Measured properties

| formula | bulk modulus [GPa], experimental |
|---|---|
| Pb | 45.8 |
| PbHfO3 (orthorhombic (I)) | 142 |